Values from experiment

Researchers measured GaAs (slow component, anomalous diffusion, for Ag, 773 to 1433 K) and found that its activation energy of diffusion is 1.5 eV. Researchers measured Ni (for D, 670 to 1280 K) and found that its activation energy of diffusion is 0.401 eV. Researchers measured Fe (Fm-3m, γ, for C) and found that its activation energy of diffusion is 1.3616 eV. Researchers measured Ge (for H) and found that its activation energy of diffusion is 0.38 eV. Researchers measured Ag (fcc, for Ag) and found that its activation energy of diffusion is 1.91 eV. When InAs (for Zn, 873 to 1173 K) is measured, the activation energy of diffusion is 0.96 eV. Researchers measured Zr (for Zr) and found that its activation energy of diffusion is 2.77 eV. Researchers measured W2C (for C, 1773 to 2123 K) and found that its activation energy of diffusion is 3.686 eV. Researchers measured Si (for Si, 1373 to 1673 K) and found that its activation energy of diffusion is 5.1 eV. Researchers measured Ni (above Curie point, best fit to compiled data, for H) and found that its activation energy of diffusion is 0.42 eV. Researchers measured Si (molecular nitrogen, for N2) and found that its activation energy of diffusion is 2.6 eV. Researchers measured GaP (from B face, for Au) and found that its activation energy of diffusion is 2.4 eV. When InSb (for Te, 573 to 773 K) is measured, the activation energy of diffusion is 0.57 eV. When Si (intrinsic doping, inert ambient, for As, 1273 to 1573 K) is measured, the activation energy of diffusion is 4.08 eV. When Ti (Im-3m, β, dilute, for V, 1173 to 1813 K) is measured, the activation energy of diffusion is 1.4 eV. Researchers measured Ge (electronically intrinsic, for Ga, 848 to 1183 K) and found that its activation energy of diffusion is 3.21 eV. Researchers measured Fe (couple of 1.1 wt% C steel with Armco iron, for C, 1198 to 1523 K) and found that its activation energy of diffusion is 1.5871 eV. Researchers measured Cu (for H, 720 to 1200 K) and found that its activation energy of diffusion is 0.3998 eV. Researchers measured PbS (for S, 773 to 1023 K) and found that its activation energy of diffusion is 1.38 eV. Researchers measured SiO2 (amorphous, film, thermal oxide, Cu ion drift under 1 MV/cm field, for Cu, 423 to 573 K) and found that its activation energy of diffusion is 0.93 eV. When InSb (for Zn) is measured, the activation energy of diffusion is 0.86 eV. When Ni53Sb47 (P63/mmc, B8_2, for Sb, in the basal plane) is measured, the activation energy of diffusion is 2.91 eV. Researchers measured Si (interstitial solute, for Zn) and found that its activation energy of diffusion is 1.4 eV. When AgAsS2 (amorphous, bulk glass, dark, self-diffusion, for Ag) is measured, the activation energy of diffusion is 0.55 eV.